## Cu6Sn5 (η', 298 K)
Experimental results
formation enthalpy: -77.4 kJ/mol